Reported measurements

## EuBa2Cu3O7 (incongruent (peritectic decomposition), in air, oxygen content nominal)
Experimental results
melting point: 1040 °C

## PbI2
Experimental results
melting point: 410 °C